[measured] Gd2Fe17 (hexagonal): density = 8.1 g/cm³
[measured] Nd2Ge2O7: density = 6.16 g/cm³
[measured] NaHSO4(H2O) (monoclinic): density = 2.1 g/cm³
[measured] Mg2SiO4 (700 K): density = 3.181 g/cm³
[measured] MoSi2 (tetragonal, theoretical density): density = 6.24 g/cm³
[measured] CaMgSi2O6 (diopside, violet-blue variety violane): density = 3.29 g/cm³
[measured] As2Se3 (P21/c, monoclinic, 293 K): density = 4.85 g/cm³
[measured] Ca2Fe3O2(AsO4)3(H2O)2 (kolfanite): density = 3.76 g/cm³
[measured] YS: density = 4.92 g/cm³
[measured] Na6Be2Al2Si16O39(OH)2(H2O)1.5 (leifite, calculated from X-ray cell): density = 2.59 g/cm³
[measured] BaTiO3 (cubic): density = 6.02 g/cm³
[measured] CaAl2Si3O10(H2O)3 (scolectite): density = 2.24 g/cm³